Experimental results

Experiments find that Fe (from saturation magnetisation) has a saturation moment per atom of 2.2 μB.